By experiment, one obtains for Ca (sublimation enthalpy at 25 C to monatomic gas, 298 K) a cohesive energy of 42.1 kcal/mol.

Measurements on Po (enthalpy of atomization at 300 K, 300 K) yield a cohesive energy of 35 kcal/mol.

Measurements on CaI2 (P-3m1, CdI2 type) yield a cohesive energy of 221.3 kcal/mol.

By experiment, one obtains for Zn (heat of sublimation at 0 K, 0 K) a cohesive energy of 31.15 kcal/mol.

By experiment, one obtains for Fe (298 K) a cohesive energy of 94 kcal/mol.

By experiment, one obtains for Cs (bcc, sublimation heat at 0 K, 0 K) a cohesive energy of 18.8 kcal/mol.

By experiment, one obtains for Sm (enthalpy of atomisation at 298 K, 298 K) a cohesive energy of 49.4 kcal/mol.

Measurements on ZnS yield a cohesive energy of 143.4 kcal/mol.

Measurements on NiS yield a cohesive energy of 189 kcal/mol.

By experiment, one obtains for Ir (enthalpy of formation of gaseous atoms, 298 K) a cohesive energy of 165 kcal/mol.

By experiment, one obtains for Sr (enthalpy of atomization at 300 K, 300 K) a cohesive energy of 39 kcal/mol.

Measurements on Ta (Im-3m, bcc, heat of sublimation) yield a cohesive energy of 186.8 kcal/mol.

By experiment, one obtains for Hg (solid, sublimation heat at 0 K, 0 K) a cohesive energy of 14.5 kcal/mol.

By experiment, one obtains for Ga (heat of sublimation, 298 K) a cohesive energy of 66 kcal/mol.

By experiment, one obtains for Be (heat of atomization) a cohesive energy of 78.3 kcal/mol.

By experiment, one obtains for Si (enthalpy of atomization at 298 K, 298.15 K) a cohesive energy of 106 kcal/mol.